Reported measurements

composition	band gap (lab-measured) [eV]
Ce3Bi4Pt3 (transport gap, twice the activation energy, fitted above about 50 K, resistivity and Hall effect)	0.01
Bi2Se3 (bulk gap, approximate)	0.3
HfNCl (β, indirect, approximate)	3.5
SiC (P63mc, 4H, 298 K)	3.1
Si3N4 (amorphous, film, LPCVD at 700-800 C, contains 4-8 at.% H)	5.0
AgGaSe2 (chalcopyrite, direct, 298 K)	1.8
Al0.5In0.5P (film, indirect, approximate, lattice-matched to GaAs)	2.35
CsSnI2Br (direct)	1.4
Al0.23Ga0.77N (film, direct, extrapolated from squared intensity onset, EELS)	3.67
Cu3In5Se9 (photoconductivity maximum, 77 K)	1.18
Cu2ZnGeSe4 (tetragonal)	1.38
Ru2Si3 (Pbcn, orthorhombic, resistivity vs temperature)	0.7